Measured properties

Task: give the experimental result for CaCO3 (R-3c, at 643 nm, calcite, relative to air, along c).
Answer: refractive index 1.4849

Q: What refractive index has been measured for SrSiO3 (at 589 nm, pseudohexagonal, least principal value)?
A: 1.597.

Task: give the experimental result for CaAl3(PO4)2(OH)5(H2O) (at 589 nm, crandallite, Kovdor sample with minor Sr, in the basal plane).
Answer: refractive index 1.624

Q: What refractive index has been measured for Na6Si2O7(H2O)11 (at 589 nm, middle principal value)?
A: 1.51.

Task: give the experimental result for AlO(OH) (at 589 nm, diaspore, mean of principal indices).
Answer: refractive index 1.72

Task: give the experimental result for ZnCl2 (at 589 nm, middle principal value).
Answer: refractive index 1.687

Task: give the experimental result for TiO2 (P42/mnm, at 589 nm, rutile, greatest principal value, 293 K).
Answer: refractive index 2.9

Task: give the experimental result for PbTiO3 (at 632.8 nm, along c, 298 K).
Answer: refractive index 2.6594

Q: What refractive index has been measured for Zn3(PO4)2(H2O)4 (at 589 nm, greatest principal value)?
A: 1.637.

Q: What refractive index has been measured for Ca3Ge(OH)6(SO4)2(H2O)3 (at 589 nm, schaurteite, in the basal plane)?
A: 1.569.

Q: What refractive index has been measured for Si (rounded)?
A: 3.4.

Task: give the experimental result for NaCaAlF6(H2O) (at 589 nm, thomsenolite, greatest principal value).
Answer: refractive index 1.415

Task: give the experimental result for CaS2O6(H2O)4 (at 589 nm, hexagonal, along c).
Answer: refractive index 1.5414

Q: What refractive index has been measured for SrAl12O19 (at 589 nm, middle principal value)?
A: 1.702.

Q: What refractive index has been measured for LiTaO3 (at 550 nm, wavelength approximate, in the basal plane)?
A: 2.175.

Q: What refractive index has been measured for Al2O3 (film, atomic layer deposited, approximate)?
A: 1.65.